Measured properties

Experiment gives NiCo (Fm-3m, powder, fcc) a stacking-fault energy of 0.041 J/m².
Experiments find that CrMnFeCoNi (fcc) has a stacking-fault energy of 0.03 J/m².
Experiments find that GaAs (F-43m, zincblende) has a stacking-fault energy of 0.055 J/m².
Experiments find that Cu (intrinsic fault) has a stacking-fault energy of 0.04 J/m².
Experiments find that CoSi2 ((1-11) face, 1/2[110](1-11) slip, 13 degree dislocation, anisotropic elasticity) has a stacking-fault energy of 0.039 J/m².